[measured] Zr2Si (I4/mcm, CuAl2 type (C16)): unit cell = a = 6.61 Å, c = 5.29 Å
[measured] ErRh4B4 (orthorhombic LuRh4B4 type): unit cell = a = 7.44 Å, b = 22.3 Å, c = 7.46 Å
[measured] Ho2Fe17C3: unit cell = a = 8.61 Å, c = 8.43 Å
[measured] Cs2NaCeCl6 (tetragonal distorted elpasolite, pseudocubic face-centred cell, 10 K): unit cell = a = 10.79 Å, c = 10.99 Å
[measured] Ag0.74Sm3GeS7 (hexagonal): unit cell = a = 10.08 Å, c = 5.76 Å
[measured] SrPt(CN)4(H2O)5 (monoclinic): unit cell = a = 10.58 Å, b = 15.45 Å, c = 7.15 Å
[measured] SiO2 (α-quartz, 298 K): unit cell = a = 4.91 Å, c = 5.4 Å
[measured] HfCr2 (Fd-3m, C15): unit cell = a = 7.14 Å
[measured] KInSnSe4 (α, tetragonal): unit cell = a = 8.19 Å, c = 6.69 Å
[measured] CoSO4(H2O)4 (aplowite): unit cell = a = 5.95 Å, b = 13.58 Å, c = 7.91 Å
[measured] Sr(Zn0.5Re0.5)O3 (tetragonal): unit cell = a = 7.89 Å, c = 8.01 Å
[measured] Co (P63mc, polycrystal, δ, minority phase in spark-eroded surface, never obtained pure): unit cell = a = 8.29 Å, c = 10.54 Å
[measured] Co0.85Cr0.15 (hcp): unit cell = a = 2.51 Å
[measured] TlBF4: unit cell = a = 9.49 Å, b = 5.82 Å, c = 7.42 Å
[measured] ZnS (9R): unit cell = a = 3.82 Å, c = 28.08 Å
[measured] Ca(NH2BH3)2(NH3) (monoclinic): unit cell = a = 10.58 Å, b = 7.37 Å, c = 10.2 Å